Laboratory data

As measured, Sr0.5La0.5FBiS2 is found to have a superconducting temperature of 2.8 K.
RbDy2Fe4As4O2 (I4/mmm, 12442) was studied experimentally, and its superconducting temperature equals 34 K.
Zr0.96V0.04B2 (P6/mmm, polycrystal, AlB2 type) was studied experimentally, and its superconducting temperature equals 8.52 K.
As measured, K3C60 (prepared from fcc C60) is found to have a superconducting temperature of 19.3 K.
As measured, HgBa2Ca2Cu3O8 (film, Hg-1223, epitaxial on (100) SrTiO3, spray pyrolysis, approximate) is found to have a superconducting temperature of 130 K.
Tl2Ba2CaCu2O8 (Tl-2212, oxygen content nominal) was studied experimentally, and its superconducting temperature equals 110 K.
As measured, YBa2Cu3O7 (ceramic, 16O-enriched, before gas exchange, near full oxygenation) is found to have a superconducting temperature of 93 K.
As measured, YBa2Cu3O7 (approximate) is found to have a superconducting temperature of 90 K.
As measured, Bi2Sr2Ca2Cu3O10 (nominal oxygen content) is found to have a superconducting temperature of 110 K.
As measured, MgB2 (film, MBE-grown on ZnO (0001) without buffer layer) is found to have a superconducting temperature of 33 K.
K2CsC60 was studied experimentally, and its superconducting temperature equals 24 K.
As measured, MoRe3 (I-43m, A12) is found to have a superconducting temperature of 9.26 K.
NiBi (P63/mmc, NiAs type) was studied experimentally, and its superconducting temperature equals 4.26 K.
NbN (film, 6 nm thick film on silicon, after patterning) was studied experimentally, and its superconducting temperature equals 9.5 K.
V3Ge (Pm-3n, A15, approximate value) was studied experimentally, and its superconducting temperature equals 6 K.
Pd4Se was studied experimentally, and its superconducting temperature equals 0.42 K.
Ba2HoCu3O7 (one rounded value for the whole rare-earth series) was studied experimentally, and its superconducting temperature equals 90 K.
As measured, TlBa2Ca3Cu4O11 (P4/mmm, Tl-1234) is found to have a superconducting temperature of 122 K.
SNBr0.4 (brominated polythiazyl (SNBr0.4)x) was studied experimentally, and its superconducting temperature equals 0.36 K.
As measured, Nb0.75Zr0.25 (Im-3m, bcc) is found to have a superconducting temperature of 10.6 K.
BaPb0.75Bi0.25O3 (ceramic, perovskite, approximate, maximum of the composition series) was studied experimentally, and its superconducting temperature equals 13 K.
As measured, TiRuP is found to have a superconducting temperature of 1.33 K.
As measured, V (cubic) is found to have a superconducting temperature of 5.1 K.
Ru0.05Ti0.95 was studied experimentally, and its superconducting temperature equals 2.5 K.